Task: give the experimental result for KAlSi3O8 (orthoclase, for Na).
Answer: activation energy of diffusion 220 kJ/mol

Q: What activation energy of diffusion has been measured for Pd (for H, 322 to 449 K)?
A: 22.02 kJ/mol.

Q: What activation energy of diffusion has been measured for NaBr (for Br, 920 to 1020 K)?
A: 164 kJ/mol.

Task: give the experimental result for Cd (for Cd, along c, 420 to 600 K).
Answer: activation energy of diffusion 77.92 kJ/mol

Task: give the experimental result for Fe (Im-3m, α, bcc, self-diffusion, for Fe, 1081 to 1157 K).
Answer: activation energy of diffusion 240 kJ/mol

Q: What activation energy of diffusion has been measured for Au (polycrystal, for Fe, 973 to 1323 K)?
A: 172.5 kJ/mol.

Q: What activation energy of diffusion has been measured for W (for W, 2900 to 3600 K)?
A: 640 kJ/mol.

Task: give the experimental result for Fe (Fm-3m, γ (fcc), 6.8 at% C, for C).
Answer: activation energy of diffusion 113 kJ/mol

Q: What activation energy of diffusion has been measured for Ni (for Co, 1430 to 1650 K)?
A: 272 kJ/mol.

Q: What activation energy of diffusion has been measured for Cu (for Ni)?
A: 236 kJ/mol.

Task: give the experimental result for Mg (for Mg, in the basal plane).
Answer: activation energy of diffusion 136.1 kJ/mol

Q: What activation energy of diffusion has been measured for NdPO4 (monazite, 3He, synthetic, for He)?
A: 224 kJ/mol.